Na | lab-measured | heat capacity 28.14 J/(mol K)